Task: give the experimental result for Al2O3 (sapphire).
Answer: melting point 2020 °C

Q: What melting point has been measured for KY3F10 (Fm-3m, cubic)?
A: 1030 °C.

Task: give the experimental result for K0.66Sn4.82Bi11.18Se22 (monoclinic, congruent).
Answer: melting point 680 °C

Task: give the experimental result for (SiH3)2O.
Answer: melting point -144 °C